Measured properties

Al2O3 by measurement -> Young's modulus 344.7 GPa
Fe (polycrystal) by measurement -> Young's modulus 204.65 GPa
ThO2 (ceramic, extrapolated to zero porosity) by measurement -> Young's modulus 256 GPa
SiC (listed as reinforcing material) by measurement -> Young's modulus 500 GPa
Al (polycrystal, cast, rough value) by measurement -> Young's modulus 68 GPa
Ti3SiC2 (298 K) by measurement -> Young's modulus 340 GPa
SiO2 (amorphous, silica fibre, >99.5% SiO2) by measurement -> Young's modulus 72 GPa
Si by measurement -> Young's modulus 155 GPa
Al2O3 (approximate rounded value, 298 K) by measurement -> Young's modulus 400 GPa
TiN (film, fcc) by measurement -> Young's modulus 330 GPa
Si (along [111], 293 K) by measurement -> Young's modulus 185.7 GPa
Pb (typical value) by measurement -> Young's modulus 16 GPa
Ti (film, 600 nm thick, DC sputtered) by measurement -> Young's modulus 128 GPa
Fe (whisker) by measurement -> Young's modulus 190 GPa
Cu (73 K) by measurement -> Young's modulus 117 GPa
C (Fd-3m, film, diamond, CVD, (111) texture) by measurement -> Young's modulus 1223 GPa
Ti by measurement -> Young's modulus 121 GPa
(ZrO2)0.97(Y2O3)0.03 (ceramic, partially stabilized zirconia, 3 mol% Y2O3) by measurement -> Young's modulus 205 GPa
SiO2 (amorphous, fused silica, opaque fused silica containing small gas bubbles) by measurement -> Young's modulus 70.61 GPa
CoO (minimum just below the Néel temperature, 256 K) by measurement -> Young's modulus 64 GPa
Tm by measurement -> Young's modulus 75.5 GPa
PbNb2O6 (ceramic, poled, along poling axis, along c) by measurement -> Young's modulus 60 GPa
BN (ceramic, along a, 1273 K) by measurement -> Young's modulus 11.4 GPa
Mg2Al4Si5O18 (ceramic, cordierite, commercial sintered ceramic) by measurement -> Young's modulus 132 GPa
Pd0.953Ru0.047 (polycrystal) by measurement -> Young's modulus 141 GPa
Al2O3 (ceramic, 1773 K) by measurement -> Young's modulus 150 GPa
Co (polycrystal, 298 K) by measurement -> Young's modulus 199.86 GPa
C (amorphous, film, tetrahedral amorphous carbon (ta-C), hydrogen-free membrane, 296 K) by measurement -> Young's modulus 800 GPa
NiAl by measurement -> Young's modulus 220 GPa
Be (fibre) by measurement -> Young's modulus 303 GPa
Fe0.592Ni0.408 (298 K) by measurement -> Young's modulus 159.96 GPa
Cu (along [100]) by measurement -> Young's modulus 66.6 GPa